Experimental results

When Y3Fe27.2Cr1.8H3.8 (C2/m, powder) is measured, the density is 7.2 g/cm³.
When K2TiSi6O15 (P-1, davanite, measured specific gravity) is measured, the density is 2.8 g/cm³.
When ThP2O7 (Pa-3, powder, α, cubic) is measured, the density is 4.1 g/cm³.
When BN (F-43m, ceramic, zincblende, sintered compact) is measured, the density is 3.5 g/cm³.
Researchers measured MnSiO3 (triclinic) and found that its density is 3.7 g/cm³.
Researchers measured MnAl3 and found that its density is 3.9 g/cm³.
When NiS2 (vaesite) is measured, the density is 4.5 g/cm³.
Researchers measured KMnO4 (293 K) and found that its density is 2.7 g/cm³.
When Ca2NaH(SiO3)3 (pectolite) is measured, the density is 2.9 g/cm³.
Researchers measured La1.6667Yb0.3333Zr2O7 (Fd-3m, pyrochlore, theoretical density from XRD lattice parameter) and found that its density is 6.2 g/cm³.
Researchers measured NiO(OH) (powder, γ) and found that its density is 3.9 g/cm³.
When Al2TiO5 (theoretical density) is measured, the density is 3.8 g/cm³.